Experimental results

Cd (P63/mmc, hcp, average of parallel and perpendicular to c, for Cd) | measured | diffusion prefactor D0 0.1 cm²/s
NaCl (low impurity concentration limit, for Zn, 863 to 1073 K) | measured | diffusion prefactor D0 0.02 cm²/s
W (for W, 2073 to 2673 K) | measured | diffusion prefactor D0 1.88 cm²/s
Co (ferromagnetic range, for Fe, 1081 to 1393 K) | measured | diffusion prefactor D0 0.34 cm²/s
CdO (small crystals and pressed pellets, for O, 903 to 1128 K) | measured | diffusion prefactor D0 3800000 cm²/s
Fe (α, for Cu, 1045 to 1153 K) | measured | diffusion prefactor D0 300 cm²/s
NbC0.87 (for C, 1873 to 2373 K) | measured | diffusion prefactor D0 2.6 cm²/s
Si (low impurity concentration, for As, along [111]) | measured | diffusion prefactor D0 68.6 cm²/s
Pb0.913In0.087 (for In) | measured | diffusion prefactor D0 0.04 cm²/s
U (Im-3m, γ, for Ni, 1053 to 1353 K) | measured | diffusion prefactor D0 0.00054 cm²/s
Fe0.862Cr0.138 (for Cr, 1073 to 1673 K) | measured | diffusion prefactor D0 0.64 cm²/s
CdTe (in vacuum, Bridgman-grown, for In, 723 to 1273 K) | measured | diffusion prefactor D0 0.041 cm²/s